## ZnO (P63mc, wurtzite)
Lab-measured results
unit cell: a = 3.25 Å, c = 5.23 Å

## Mg5Hg3 (P63/mcm, Mn5Si3 type)
Lab-measured results
unit cell: a = 8.26 Å

## TiO2 (I41/amd, film, anatase, doped with 0.25 at.% Sm (nominal), sprayed on glass)
Lab-measured results
unit cell: a = 3.79 Å, c = 9.53 Å

## LaNi5 (P6/mmm, CaCu5 type)
Lab-measured results
unit cell: a = 5.02 Å, c = 3.96 Å

## Pd3Sn2 (hexagonal)
Lab-measured results
unit cell: a = 4.39 Å, c = 5.66 Å

## NaFePO4 (maricite)
Lab-measured results
unit cell: a = 6.86 Å, b = 8.99 Å, c = 5.04 Å

## GdCoGa5 (P4/mmm, HoCoGa5 type)
Lab-measured results
unit cell: a = 4.22 Å, c = 6.82 Å

## Mg2Sn (powder, cubic, mechanically alloyed)
Lab-measured results
unit cell: a = 6.76 Å

## Rb2CO3 (β, setting Pcmn, 673 K)
Lab-measured results
unit cell: a = 10.13 Å, b = 5.91 Å, c = 7.64 Å

## K2CoF4 (I4/mmm, K2MgF4 type)
Lab-measured results
unit cell: a = 4.07 Å, c = 13.08 Å

## Fe2CuS3 (orthorhombic)
Lab-measured results
unit cell: a = 6.44 Å, b = 11.06 Å, c = 6.2 Å

## Al5CuTi2 (Pm-3m, cubic)
Lab-measured results
unit cell: a = 3.93 Å

## Fe (Im-3m, bcc, 298 K)
Lab-measured results
unit cell: a = 2.84 Å

## Sr(Sr0.5Ta0.5)O2.75 (perovskite, (NH4)3FeF6 type)
Lab-measured results
unit cell: a = 8.34 Å

## CuCr2Te4 (Fd-3m, spinel)
Lab-measured results
unit cell: a = 11.14 Å

## NaIn (Fd-3m, NaTl type (B32))
Lab-measured results
unit cell: a = 7.31 Å